Experiment gives (CaSO4)2H2O (bassanite) a unit cell of a = 12.7 Å, c = 11.94 Å.

Experiments find that InSn2Bi3Se8 (monoclinic) has a unit cell of a = 13.557 Å, b = 4.13 Å, c = 15.252 Å.

Experiments find that In2MgTe4 (I-42m, β-Cu2HgI4 type) has a unit cell of a = 6.15 Å, c = 12.3 Å.

Experiment gives HgBa2Ca6Cu7O16 (P4/mmm, O16+delta) a unit cell of a = 3.851 Å, c = 28.406 Å.

Experiments find that WO3 (powder, triclinic) has a unit cell of a = 7.309 Å, b = 7.522 Å, c = 7.671 Å.

Experiments find that NbGe0.159 (Pm-3n, powder, β-W) has a unit cell of a = 5.176 Å.

Experiment gives KH2PO4 a unit cell of a = 7.451 Å.

Experiments find that Pb10GeP4CrO24F2 (P63/m, powder, apatite, nominal composition) has a unit cell of a = 10.08 Å, c = 7.4 Å.

Experiments find that Na0.69Ca0.31Al1.31Si2.69O8 (low plagioclase (andesine)) has a unit cell of a = 8.171 Å, b = 12.846 Å, c = 7.129 Å.

Experiment gives ZnIn2S4 (polytype XIIa) a unit cell of c = 148.08 Å.

Experiment gives ZnCr2S4 (Fd-3m, spinel) a unit cell of a = 9.986 Å.

Experiments find that ZnFe2O4 (Fd-3m, spinel) has a unit cell of a = 8.443 Å.

Experiment gives NaCa2Mg5Si7AlO22(OH)2 (edenite) a unit cell of a = 9.853 Å, b = 18.005 Å.

Experiment gives Na12Al12Si12O48(H2O)27 (Fm-3c, Linde A zeolite) a unit cell of a = 24.6 Å.

Experiments find that Na4Np12F46O3 (P63/mmc) has a unit cell of a = 8.022 Å, c = 16.513 Å.

Experiments find that PbCrO4 (tetragonal, high-temperature form, stable above 783 C) has a unit cell of a = 6.74 Å, c = 13.97 Å.

Experiments find that Se (P3121, grey hexagonal) has a unit cell of a = 4.366 Å, c = 4.959 Å.

Experiments find that TlV5S8 has a unit cell of a = 17.459 Å, b = 3.354 Å, c = 8.561 Å.

Experiments find that FeSiF6(H2O)6 (R-3m) has a unit cell of a = 9.616 Å, c = 9.675 Å.

Experiment gives Cu2EuGeS4 (trigonal) a unit cell of a = 6.119 Å, c = 15.258 Å.

Experiment gives SmH3 (hexagonal) a unit cell of a = 3.782 Å, c = 6.779 Å.

Experiments find that Ca(IO3)2 (lautarite) has a unit cell of a = 7.143 Å, b = 11.297 Å, c = 7.28 Å.

Experiments find that HgTl2Ba4Cu2O10 (I4/mmm) has a unit cell of a = 3.858 Å, c = 42.203 Å.

Experiment gives Sr0.5U0.5F3 (DO6, small cell, a smaller by sqrt(3)) a unit cell of a = 4.11 Å, c = 7.3 Å.